Values from experiment

- PbSO3 (298 K): formation enthalpy (experimental) -669.9 kJ/mol
- C (diamond, 298 K): formation enthalpy (experimental) 2.1 kJ/mol
- Ba3N2 (298 K): formation enthalpy (experimental) -364 kJ/mol
- BeCO3 (298.15 K): formation enthalpy (experimental) -1025.1 kJ/mol